compound & method & thermal conductivity [W/(m K)] \\
\hline
LiH (98% pure, in hydrogen, 623 K) & experiment & 4.7 \\
BeO (ceramic, approximate, bulk density 2.85 g/cm3, 293 K) & experiment & 201 \\
SiC (ceramic, 1273 K) & experiment & 13 \\
Al2O3 (approximate) & experiment & 27 \\
Nb (1400 K) & experiment & 62.8 \\
TiNbAlC (300 K) & experiment & 17 \\
KMg3(AlSi3O10)(OH)2 (phlogopite, natural mineral, parallel to cleavage plane, in the basal plane) & experiment & 3.43 \\
Ge (Fd-3m, diamond cubic, 300 K) & experiment & 59.9 \\